{"formula": "SmTl3 (Pm-3m, AuCu3 type, 298 K)", "source": "lab-measured", "formation enthalpy [kcal/mol]": -37.91}
{"formula": "Fe0.95O (Fm-3m, wüstite, 298 K)", "source": "lab-measured", "formation enthalpy [kcal/mol]": -63.7}
{"formula": "Li2BeF4 (298 K)", "source": "lab-measured", "formation enthalpy [kcal/mol]": -543.4}
{"formula": "RbF (298 K)", "source": "lab-measured", "formation enthalpy [kcal/mol]": -131.9}
{"formula": "RbO2 (298 K)", "source": "lab-measured", "formation enthalpy [kcal/mol]": -68.8}
{"formula": "Na2Te (Fm-3m, CaF2 type, 298 K)", "source": "lab-measured", "formation enthalpy [kcal/mol]": -82}
{"formula": "Mn(OH)3 (amorphous, 298 K)", "source": "lab-measured", "formation enthalpy [kcal/mol]": -212}
{"formula": "Ca3N2", "source": "lab-measured", "formation enthalpy [kcal/mol]": -112.2}
{"formula": "UO3(H2O)2 (β, schoepite, 298 K)", "source": "lab-measured", "formation enthalpy [kcal/mol]": -436.4}
{"formula": "AlSb (298 K)", "source": "lab-measured", "formation enthalpy [kcal/mol]": -12.034}
{"formula": "MgOHCl", "source": "lab-measured", "formation enthalpy [kcal/mol]": -191.2}
{"formula": "Cu2S (291 K)", "source": "lab-measured", "formation enthalpy [kcal/mol]": -18.97}
{"formula": "W2N (face-centred cubic)", "source": "lab-measured", "formation enthalpy [kcal/mol]": -17.2}
{"formula": "KAlSi3O8 (microcline, 298 K)", "source": "lab-measured", "formation enthalpy [kcal/mol]": -946}
{"formula": "CaH2 (distorted PbCl2 type)", "source": "lab-measured", "formation enthalpy [kcal/mol]": -41.65}
{"formula": "K2PtCl6 (298 K)", "source": "lab-measured", "formation enthalpy [kcal/mol]": -299.5}